Reported measurements

Measurements on TiP yield a Seebeck coefficient of -11.1 μV/K.
Measurements on Co2TiSn (300 K) yield a Seebeck coefficient of -34 μV/K.
By experiment, one obtains for Cu0.83Pd0.17 (Fm-3m, disordered fcc (A1), 298 K) a Seebeck coefficient of 1 μV/K.
Measurements on InGaZn3O6 (amorphous, film, 6e+19 carriers per cm³, n-type, nominal target composition, film Zn content differs, 298 K) yield a Seebeck coefficient of -61 μV/K.